Measurements on FeTiO3 (R-3, ilmenite, initial bulk density of shock-wave sample) yield a density of 4.8 g/cm³. By experiment, one obtains for TeO2 (P41212, paratellurite) a density of 6 g/cm³. Measurements on SiO2 (amorphous, film, anodic oxide on Si) yield a density of 2.2 g/cm³. By experiment, one obtains for BaCl2 (Eu-doped) a density of 3.9 g/cm³. Measurements on PbBr2 (Pnma, orthorhombic, calculated density, presumably from X-ray cell) yield a density of 6.7 g/cm³. Measurements on HgI2 (α (red, tetragonal)) yield a density of 6.3 g/cm³. By experiment, one obtains for Cr2Nb4Si5 (Ibam, Si5V6 type, X-ray density) a density of 6.4 g/cm³. By experiment, one obtains for SiC (ceramic, substrate ceramic, apparent density) a density of 3.2 g/cm³. By experiment, one obtains for Ba (initial density of shock samples) a density of 3.7 g/cm³. Measurements on Mg1.8Fe0.2SiO4 (olivine, 300 K) yield a density of 3.4 g/cm³. Measurements on Al2O3 (R-3c, ceramic, corundum, sintered) yield a density of 3.9 g/cm³. Measurements on CrCl3(H2O)6 yield a density of 1.8 g/cm³. By experiment, one obtains for PdSb (sudburyite) a density of 9.4 g/cm³. By experiment, one obtains for La2S3 a density of 4.9 g/cm³. Measurements on MnCl2 (298 K) yield a density of 3 g/cm³. By experiment, one obtains for Ba2TiGe2O8 (powder, fresnoite type) a density of 4.9 g/cm³. Measurements on Cs2LiYBr6 (Ce-doped) yield a density of 4.2 g/cm³. By experiment, one obtains for Ca5(PO4)3F (fluorapatite, hexagonal) a density of 3.2 g/cm³. By experiment, one obtains for CaCO3(H2O)6 (ikaite) a density of 1.8 g/cm³. By experiment, one obtains for ZrB2 a density of 6.1 g/cm³. By experiment, one obtains for Er(OH)3 a density of 6.1 g/cm³. Measurements on BiVO4 (C2/c, clinobisvanite, from X-ray cell) yield a density of 7 g/cm³. By experiment, one obtains for Ag (cubic, 293 K) a density of 10 g/cm³. By experiment, one obtains for LiBr (Fm-3m, NaCl structure) a density of 3.5 g/cm³.